ZnO (along c) | experimental | Young's modulus 112.5 GPa